Reported measurements

According to lab measurements, ZnO (P63mc, wurtzite) has a static permittivity of 8.54. According to lab measurements, K3Li2Nb5O15 (tetragonal, along c, 298 K) has a static permittivity of 100. According to lab measurements, SiO2 (amorphous, fused silica 915c, at 100 Hz, 298 K) has a static permittivity of 3.78. According to lab measurements, (Ta2O5)0.92(TiO2)0.08 (ceramic, H-TiTa18O47 type, monoclinic, laser sintered at 2.037 kW/cm2) has a static permittivity of 450. In the laboratory, Si3N4 (amorphous, film, reactively sputtered film, at 10 kHz) shows a static permittivity of 6.5. According to lab measurements, LiH3(SeO3)2 (Pc, along ferroelectric axis, along perpendicular to (001), 298 K) has a static permittivity of 30. According to lab measurements, KTaO3 has a static permittivity of 243. According to lab measurements, BaTiO3 (ceramic, approximate) has a static permittivity of 1100.